Experimental results

Ge (for Au) was studied experimentally, and its defect level below the conduction band equals 0.2 eV.